{"formula": "EuS (film)", "source": "measured", "Curie-Weiss temperature [K]": 19}